Measured properties

formula & method & monoclinic angle β [°] \\
\hline
HoP5O14 (monoclinic II) & experiment & 91.3 \\
Ni2P2O7 (α, 293 K) & experiment & 104.43 \\
Ca4Al8Si8O32(H2O)18 (gismondine) & experiment & 92.42 \\
NaNi2(MoO4)2(OH)(H2O) (powder, 15 K) & experiment & 116.08 \\
PbSeO3 (molybdomenite, monoclinic) & experiment & 112.75 \\
PaCl5 & experiment & 106.38 \\
PuPO4 (powder, monazite, 298 K) & experiment & 103.64 \\
Na2Zn3(SeO3)4(H2O)2 & experiment & 107.4 \\